Reported measurements

As measured, Cu (A1) is found to have a melting point of 1356 K.
As measured, Ca3Si2O7 is found to have a melting point of 1740 K.
TiN was studied experimentally, and its melting point equals 3220 K.
Mg2SiO4 (Pnma, forsterite, congruent) was studied experimentally, and its melting point equals 2161 K.